Reported measurements

composition & method & unit cell \\
\hline
CuBr (P63mc, wurtzite, listed as 300 K, but phase stable only at 658-743 K) & experiment & a = 4.06 Å, c = 6.66 Å \\
CsB(OH)4(H2O)2 (I-4, α) & experiment & a = 6.08 Å, c = 8.58 Å \\
Co2MnSn (Fm-3m, L21, 298 K) & experiment & a = 6 Å \\
La2O2S (hexagonal) & experiment & a = 4.04 Å \\